Measured properties

- La1.85Sr0.15Cu0.9Ni0.1O4 (tetragonal, fit 20-300 K with temperature-independent term, for Ni): effective paramagnetic moment (lab-measured) 0.83 μB
- TbH2 (polycrystal, for Tb): effective paramagnetic moment (lab-measured) 9.8 μB
- MnSO4(H2O)4 (for Mn): effective paramagnetic moment (lab-measured) 5.87 μB
- LuMn6Ge6 (for Mn): effective paramagnetic moment (lab-measured) 3 μB